Experimental results

[measured] Fe5C2 (χ, against α-Fe; site with intermediate field, for Fe, 298 K): isomer shift = 0.23 mm/s
[measured] SnCl2 (relative to SnO2, for Sn, 77 K): isomer shift = 4.06 mm/s
[measured] FeSnF6 (relative to β-Sn, for Sn): isomer shift = -3.09 mm/s
[measured] Cu (relative to alpha-iron; isolated dilute 57Fe impurity atoms implanted in Cu, for Fe, 298 K): isomer shift = 0.22 mm/s
[measured] NpCl3 (relative to NpAl2, for Np): isomer shift = 35.4 mm/s
[measured] TeBr4 (relative to 125I/Cu source, for Te, 80 K): isomer shift = 1.1 mm/s
[measured] Fe0.55Mn0.362Al0.075C0.01Cu0.003 (polycrystal, fcc austenite, relative to alpha-Fe, mean of hyperfine field distribution, for Fe, 298 K): isomer shift = -0.16 mm/s
[measured] Fe2O3 (hematite, Fe3+, against metallic iron, possibly slightly Nb-doped, for Fe, 298 K): isomer shift = 0.304 mm/s
[measured] Ru(NH3)5(NO)Cl3(H2O) (relative to ruthenium metal, for Ru): isomer shift = -0.16 mm/s
[measured] Fe2VAl (relative to 57Co-in-Rh source at room temperature; includes second-order Doppler shift; slowly cooled sample, for Fe, 50 K): isomer shift = 0.0554 mm/s
[measured] Fe0.9O (against metallic Fe; Fe2+ site A, for Fe, 203 K): isomer shift = 0.96 mm/s
[measured] Gd2Fe14C (relative to alpha-Fe, 8j2 site, for Fe, 4.2 K): isomer shift = 0.23 mm/s
[measured] Al0.2Ga0.8N (film, relative to α-Fe; mean, dilute implanted 57Fe probe, high-spin Fe2+ on Ga/Al site near N vacancies, 0.6 T applied, for Fe, 298 K): isomer shift = 0.58 mm/s
[measured] Fe3O4 (orthorhombic low-temperature, Fe2+ on B sites, relative to hydrated sodium nitroprusside, for Fe, 85 K): isomer shift = 1.06 mm/s
[measured] Fe4(Fe(CN)6)3 (Prussian blue, low-spin Fe(II) site, relative to iron metal at room temperature, for Fe, 77 K): isomer shift = -0.08 mm/s
[measured] YCo12B6 (relative to alpha-Fe foil, 18h site, h3 subspectrum, 0.5 wt% 57Fe, low temperature, for Fe): isomer shift = 0.21 mm/s
[measured] Fe3O4 (against metallic Fe; Fe2+,3+ B site, for Fe, 298 K): isomer shift = 0.65 mm/s
[measured] KAu(CN)2Cl2 (relative to 197Pt/Pt source, liquid helium temperature, for Au): isomer shift = 2.56 mm/s
[measured] YbSn3 (relative to YbAl2, for Yb, 4.2 K): isomer shift = -0.08 mm/s
[measured] Ce5Fe2B6 (vs alpha-Fe, Fe2 on R 3a site, for Fe, 80 K): isomer shift = 0.45 mm/s
[measured] Na2Fe(CN)5NO(H2O)2 (against Cu(Co) source at 296 K, for Fe, 296 K): isomer shift = -0.484 mm/s
[measured] SnS2 (relative to SnO2, for Sn): isomer shift = 1.2 mm/s
[measured] Yb (170Yb, against YbAl2, for Yb): isomer shift = 0 mm/s
[measured] Co3(Fe(CN)6)2 (low-spin Fe(III) site, relative to iron metal at room temperature, for Fe, 77 K): isomer shift = -0.08 mm/s
[measured] I2Cl6 (relative to ZnTe, 129I centre shift, for I): isomer shift = 3.5 mm/s
[measured] RuO2 (relative to Ru metal, for Ru): isomer shift = -0.26 mm/s
[measured] EuRh2 (against Eu2O3, for Eu, 4.2 K): isomer shift = 2 mm/s
[measured] Fe3O4 (Fd-3m, spinel, relative to iron metal; B site Fe2.5+, for Fe, 298 K): isomer shift = 0.69 mm/s
[measured] Te2O4 (vs 125I/Cu source, for Te, 80 K): isomer shift = 0.89 mm/s
[measured] Co (dilute Au impurity in host (197Pt-doped), relative to Au metal, for Au, 4.2 K): isomer shift = 5.3 mm/s
[measured] AlFeF5(H2O)7 (Fe2+ in Fe(OH2)6 octahedra, relative to metallic iron at RT, for Fe, 76 K): isomer shift = 1.337 mm/s
[measured] Co (against 310 stainless steel; dilute Fe solute in host, for Fe, 298 K): isomer shift = 0.12 mm/s